Reported measurements

composition & method & bond length [Å] \\
\hline
Mg2SiO4 (Pnma, forsterite, Si-O(1) bond, for Si-O, 1323 K) & experiment & 1.6 \\
LiAlSi2O6 (spodumene, intermediate pair in AlO6 octahedron, for Al-O) & experiment & 1.9 \\
PuO2 (Fm-3m, fluorite structure, for Pu-O) & experiment & 2.3 \\
UO2(OH)2 (β, short bond in uranyl group, for U-O) & experiment & 1.8 \\
YRh4B4 (P42/nmc, CeCo4B4 type, shortest metal-metal distance, for Rh-Rh) & experiment & 2.6 \\
Yb2SiO5 (RE Oxy B type, mean over SiO4 tetrahedron, for Si-O) & experiment & 1.6 \\
NH4BrICl (for I-Br) & experiment & 2.5 \\
Si3N4 (amorphous, film, deposited at 700 C, for Si-N) & experiment & 1.7 \\
AgF (for Ag-F) & experiment & 2.5 \\
Ga2O3 (R-3c, α, shorter of two Ga-O bond lengths, for Ga-O) & experiment & 1.9 \\
Na2Co5Mo4Cl4O16 (C2/m, shortest of several, for Na-O) & experiment & 2.4 \\
Ag2CrO4 (Pnma, one of three listed Cr-O distances, for Cr-O) & experiment & 1.6 \\